Measured properties

As measured, HgWO4 (298 K) is found to have a formation enthalpy of -937 kJ/mol.

As measured, VBr3 (R-3, BiI3 type) is found to have a formation enthalpy of -447 kJ/mol.

LaSi2 (298 K) was studied experimentally, and its formation enthalpy equals -183 kJ/mol.

As measured, Li3As is found to have a formation enthalpy of -340 kJ/mol.

CuBr2 (298.15 K) was studied experimentally, and its formation enthalpy equals -141.8 kJ/mol.

As measured, Mg2SiO4 (298.15 K) is found to have a formation enthalpy of -2176.9 kJ/mol.

As measured, PuC (Fm-3m, NaCl type) is found to have a formation enthalpy of -45.2 kJ/mol.

InAs (cubic) was studied experimentally, and its formation enthalpy equals -58 kJ/mol.

As measured, NiO (bunsenite, 298 K) is found to have a formation enthalpy of -239.7 kJ/mol.

As measured, S (monoclinic β, relative to rhombic sulfur) is found to have a formation enthalpy of 0.3 kJ/mol.

Cr2O3 (R-3c, eskolaite, 298.15 K) was studied experimentally, and its formation enthalpy equals -1141 kJ/mol.

As measured, Ni6P5 (298 K) is found to have a formation enthalpy of -627.6 kJ/mol.

Re2O7 (298 K) was studied experimentally, and its formation enthalpy equals -1263 kJ/mol.

As measured, Ag2CO3 (298 K) is found to have a formation enthalpy of -506 kJ/mol.

As measured, AgCNO (298 K) is found to have a formation enthalpy of -95 kJ/mol.

CuF2 (298 K) was studied experimentally, and its formation enthalpy equals -542.7 kJ/mol.